Measured properties

[measured] Hf3S4 (Fd-3m, NaCl-type superstructure, Hf(1) site, for Hf-S): bond length = 2.566 Å
[measured] NbSe3 (Se-Se pair in chain with shortest pair, for Se-Se): bond length = 2.37 Å
[measured] SbCl5(SeOCl2) (donor-acceptor bond in molecular adduct, for Sb-O): bond length = 2.08 Å
[measured] Ni (Fm-3m, fcc, for Ni-Ni): bond length = 2.48 Å
[measured] SiO2 (amorphous, average Si-O distance, for Si-O): bond length = 1.62 Å
[measured] Mg (P63/mmc, hexagonal, shorter of two neighbour distances, for Mg-Mg): bond length = 3.19 Å
[measured] TiO2 (P42/mnm, rutile, equal spacing along edge-sharing strings, for Ti-Ti): bond length = 2.95 Å
[measured] CoSO4 (Pnma, CuSO4 type, mean of six in MeO6 octahedron, for Co-O): bond length = 2.14 Å